{"formula": "Cu (liquid metal, 200 K above melting, no ultrasound, with Sn)", "source": "measured", "work of adhesion [J/m²]": 0.959}
{"formula": "SiO2 (liquid metal, in high vacuum, with Ni, 1773 K)", "source": "measured", "work of adhesion [J/m²]": 0.803}
{"formula": "Al2O3 (R-3c, (0001) face, α, liquid metal, in Ar + H2, with Co)", "source": "measured", "work of adhesion [J/m²]": 1.36}
{"formula": "Cu (graphene on metal, with C)", "source": "measured", "work of adhesion [J/m²]": 0.72}
{"formula": "C (graphite, liquid metal, with Ge, 1273 K)", "source": "measured", "work of adhesion [J/m²]": 0.1}
{"formula": "SiO2 (amorphous, single-layer graphene on substrate, with C)", "source": "measured", "work of adhesion [J/m²]": 0.45}
{"formula": "Al2O3 (solid metal, with Ni, 1623 to 1698 K)", "source": "measured", "work of adhesion [J/m²]": 0.226}
{"formula": "Al2O3 (liquid Cu containing 10^-6 at.% oxygen, with Cu)", "source": "measured", "work of adhesion [J/m²]": 0.4}